compound	linear thermal expansion coefficient (experimental) [10⁻⁶/K]
U0.3Pu0.7C (300 to 1800 K)	13.8
Ga (orthorhombic, 273 to 303 K)	18
KIO4 (I41/a, powder, scheelite, along c, 353 K)	128.42
SiO2 (amorphous, glass, 293 K)	0.41
Al2O3 (along c, 1200 K)	8.818
Zn (polycrystal, cast, 293 K)	35.4
Mg (P63/mmc, hcp, along c, 293 to 373 K)	27.5
Si3N4 (ceramic, commercial dense grade Ceralloy 147A, 293 to 1273 K)	3
Al2O3 (ceramic, 99.5% purity, 298 to 1273 K)	7.8
ZrC0.957 (Fm-3m, NaCl type, 296 to 1267 K)	6.99
KGd(WO4)2 (Nd-doped, along c)	8.5
Al0.9986Mo0.0014 (rapidly quenched foil, 0.5 wt% Mo, 293 K)	19.84
CdTe (approximate value, 298 K)	5
Ni (commercially pure, annealed, 298 K)	13.1
Si3N4 (ceramic, sintered, 293 to 1273 K)	3.2
C (Fd-3m, diamond, 323 K)	1.286